Experimental results

Experiments find that Sb (trigonal, 295 K) has an elastic constant C14 of 21 GPa. Experiments find that LiNbO3 (R3c) has an elastic constant C14 of 8.5 GPa. Experiments find that LiTaO3 has an elastic constant C14 of -12 GPa. Experiments find that SiO2 (α-quartz, just below alpha-beta transition, 843 K) has an elastic constant C14 of -13 GPa. Experiment gives HgS (cinnabar) an elastic constant C14 of 11 GPa. Experiments find that Ag3AsS3 (proustite) has an elastic constant C14 of -0.16 GPa. Experiments find that LiNbO3 (constant electric field) has an elastic constant C14 of 8 GPa. Experiment gives SiO2 (α-quartz, constant electric field, 298 K) an elastic constant C14 of -18 GPa. Experiment gives SiO2 (quartz, trigonal) an elastic constant C14 of -18 GPa.